The band gap in CaS amounts to about 4.4 eV. The accepted value for the band gap of CsYSiS4 is around 3.8 eV.